composition & method & density [g/cm³] \\
\hline
MnO2 (P42/mnm, pyrolusite, from specific gravity) & experiment & 5.06 \\
Zn(OH)2 (orthorhombic, 298 K) & experiment & 3.05 \\
ZnCl2 (298 K) & experiment & 2.907 \\
K2CoF4 (tetragonal) & experiment & 3.22 \\
Si (Fd-3m, diamond cubic, 900 K) & experiment & 2.3136 \\
C (Fd-3m, diamond, X-ray density, 298 K) & experiment & 3.5155 \\
Mn (rounded value, 298 K) & experiment & 7.4 \\
CaAl3(PO4)(SO4)(OH)6 (woodhouseite) & experiment & 3.01 \\
Ga6Sb34S60 (amorphous) & experiment & 4.083 \\
Dy6FeGe2S14 (hexagonal, X-ray density from lattice parameters) & experiment & 5.657 \\
Fe3O4 (magnetite) & experiment & 5.202 \\
CsBaBr3 (Eu-doped) & experiment & 3.8 \\